Laboratory data

As measured, NaBr (at 1 kHz, 293 K) is found to have a static permittivity of 6.5.

As measured, KNO3 (at 60 MHz, 298 K) is found to have a static permittivity of 5.

BaTiO3 (perovskite, free (unclamped), low frequency, along a, 298 K) was studied experimentally, and its static permittivity equals 4000.

As measured, CaF2 (fluorite, radio frequency, natural, Durham) is found to have a static permittivity of 6.3.